composition, source, density [g/cm³]
Cr2(SO4)3(H2O)18 (288 to 298 K), lab-measured, 1.7
"LaRhO3 (perovskite, from unit-cell volume)", lab-measured, 7.866
Ca(Mn0.5Ta0.5)O3 (perovskite-type), lab-measured, 5.811
Ce (printed as specific gravity), lab-measured, 6.9
Na2Se (283 K), lab-measured, 2.625
Ce(NO3)3(H2O)6 (P-1), lab-measured, 2.38
"DyFe11Ti (I4/mmm, ThMn12 type, theoretical density from lattice constants)", lab-measured, 7.8598
"PbS (galena, given as specific gravity)", lab-measured, 7.5
"TeO2 (paratellurite, 293 K)", lab-measured, 6
Ni (wrought metal), lab-measured, 8.9
NdMn2O5 (Pbam), lab-measured, 5.98
"Li4SiS4 (orthorhombic, calculated from X-ray cell)", lab-measured, 1.864